composition	effective paramagnetic moment (experimental) [μB]
ErPtSn (P-62m, Fe2P type, for Er)	10
Pr0.6Dy0.4Al2 (average over both rare-earth atoms)	7.2
CoGa0.5Al1.5O4 (Fd-3m, spinel, quenched from 1073 K, for Co)	4.7
TbO2 (face-centered cubic, for Tb)	7.9
Yb (fcc, no local 4f moment, for Yb)	0.4
Cs2RhF6 (for Rh, 90 K)	1.8
PrRu2Si2 (for Pr)	3.5
Er4Au (amorphous, splat-cooled foil, high-temperature Curie-Weiss fit, for Er)	9.5
Eu(NH3)6 (bcc, for Eu)	7.9
EuRu4Sb12 (Im-3, filled skutterudite, for Eu)	8
TmSe0.45Te0.55 (for Tm)	4.5
Gd2S3 (γ, for Gd, 298 K)	8.1